Laboratory data

| composition | isomer shift [mm/s], measured |
|---|---|
| Fe2O3 (R-3c, powder, hematite, relative to alpha-Fe; hematite in coal coke, sample G01, for Fe, 298 K) | 0.371 |
| FeCl3 (relative to iron metal at 290 K, for Fe, 77 K) | 0.53 |
| TeF6 (against Cu(Sb) source at 4.2 K, for Te, 4.2 K) | -1.64 |
| EuIn3 (relative to Eu2O3, for Eu, 77 K) | -11.8 |
| GdF3 (relative to 155Eu/154SmPd3 source at 12 K, for Gd, 12 K) | 0.67 |
| SnS (relative to SnO2, for Sn, 295 K) | 3.31 |
| EuCl3(H2O)6 (151Eu 21.6 keV, against 151Sm in Sm2O3 source at room temperature, for Eu, 298 K) | -0.5 |
| FeCr2O4 (Fd-3m, normal spinel, relative to sodium nitroprusside, Fe2+ on A sites, for Fe) | 1.09 |
| Fe3O4 (against stainless steel source; B sites, averaged Fe(II)/Fe(III), for Fe, 300 K) | 0.7 |
| Fe(OH)2 (vs alpha-Fe; minor component with metallic iron, on carbon electrode in 4 M KOH at -1.2 V, for Fe) | 1.15 |
| NaFePO4 (maricite, Fe2+ at Fe site, relative to room-temperature alpha-Fe, for Fe) | 1.21 |
| Ca0.2Fe1.9Mg0.1Si3.6Al0.4O10(OH)2 (smectite, against Fe metal; octahedral Fe3+, 35% of area, for Fe, 298 K) | 0.37 |
| FeOOH (alpha, relative to metallic Fe, for Fe, 300 K) | 0.38 |
| Co2SnTi (relative to BaSnO3 source at 4.2 K, for Sn, 4.2 K) | 1.32 |
| EuPd3 (153Eu 103-keV transition, relative to Eu2O3, for Eu, 4.2 K) | -4 |
| Mn1.98Fe0.02Sb (relative to metallic iron, for Fe, 300 K) | 0.5 |